Measured properties

Ca3SiO5 | lab-measured | density 3.13 g/cm³
CuZn2(AsO4)2 (P-1, stranskiite, from X-ray cell) | lab-measured | density 5.1 g/cm³
ZrSi2 (orthorhombic) | lab-measured | density 4.9 g/cm³
Al2Si2O5(OH)4 (dickite, listed as specific gravity) | lab-measured | density 2.6 g/cm³